Reported measurements

| compound | defect level above the valence band [eV], lab-measured |
|---|---|
| Si (substitutional Pt, for Pt) | 0.36 |
| Si (donor, configuration 1, metastable at room temperature, for Fe-In pair) | 0.27 |
| ZnGeP2 (acceptor, for Au) | 0.5 |
| NiO (acceptor, Li on Ni site, approximate, for Li) | 0.3 |
| Ge (electrically determined activation energy, irradiated compensated crystal, for divacancy) | 0.16 |
| GaP (acceptor, for Zn) | 0.07 |
| Si (donor, for Fe-O complex) | 0.33 |
| ZnS (donor (0/+), substitutional on cation site, for Cr) | 1 |
| GaAs (acceptor, for Fe) | 0.49 |
| Si (for Column III atom-vacancy pair) | 0.48 |
| Si (donor, interstitial Fe, substitutional Ga, one of two configurations, for Ga-Fe pair) | 0.23 |
| Si (interstitial Fe, p-type Si, for Fe) | 0.38 |
| GaP (donor level, counted from valence band top, for S, 4.2 K) | 2.2437 |
| GaN (acceptor, approximate, from broad PL band assuming conduction band to acceptor recombination, for Li) | 0.75 |
| Ge (approximate, quenched Ge, attributed to single vacancy, for vacancy) | 0.18 |
| Si (donor, (+/0), for divacancy) | 0.2 |
| GaP (charge state assignment Mn3+ or Mn2+ not settled, for Mn) | 0.4 |
| Si (acceptor (0/-), interstitial, for C) | 1 |
| Si (interstitial, hole trap, for V) | 0.3 |
| Si (shallow acceptor, for Ga) | 0.074 |
| GaN (deep acceptor, Mn3+/2+ level, for Mn) | 1.8 |
| Si (donor, for Ni) | 0.14 |
| Si (acceptor, optical ionisation energy, about 1e16 dopants per cm3, for In, 4.2 K) | 0.154 |
| Si (acceptor, for substitutional C-substitutional In pair) | 0.111 |